## Cu0.4801Ni0.5199 (350 K)
Experimental results
resistivity: 49.73 μΩ cm

## Zn (P63/mmc, hcp, in the basal plane, 273 K)
Experimental results
resistivity: 5.39 μΩ cm